{"formula": "Th (Im-3m, β, bcc, 1723 K)", "source": "lab-measured", "density [g/cm³]": 11.1}
{"formula": "TaB", "source": "lab-measured", "density [g/cm³]": 14.204}
{"formula": "NH4I (Fm-3m, NaCl structure)", "source": "lab-measured", "density [g/cm³]": 2.514}
{"formula": "Te (given as specific gravity)", "source": "lab-measured", "density [g/cm³]": 6.24}
{"formula": "MnYb2S4 (Fd-3m, spinel)", "source": "lab-measured", "density [g/cm³]": 5.36}
{"formula": "KAlSi2O6 (low leucite)", "source": "lab-measured", "density [g/cm³]": 2.5}
{"formula": "Pr (273.15 K)", "source": "lab-measured", "density [g/cm³]": 6.7}
{"formula": "Au0.572Ag0.378Pt0.05", "source": "lab-measured", "density [g/cm³]": 16}
{"formula": "K3Bi (P63/mmc, Na3As type)", "source": "lab-measured", "density [g/cm³]": 2.98}
{"formula": "Y2O3", "source": "lab-measured", "density [g/cm³]": 5.03}
{"formula": "Li2CO3 (C2/c, zabuyelite, calculated from unit cell)", "source": "lab-measured", "density [g/cm³]": 2.1}
{"formula": "Th (293 K)", "source": "lab-measured", "density [g/cm³]": 11.71}
{"formula": "AlPO4(H2O)2 (variscite, natural mineral, specific gravity)", "source": "lab-measured", "density [g/cm³]": 2.5}
{"formula": "CaF2 (Eu-doped)", "source": "lab-measured", "density [g/cm³]": 3.18}
{"formula": "GdSBr (P21/c, monoclinic)", "source": "lab-measured", "density [g/cm³]": 5.62}
{"formula": "LaB6 (Pm-3m, CaB6 type)", "source": "lab-measured", "density [g/cm³]": 4.7096}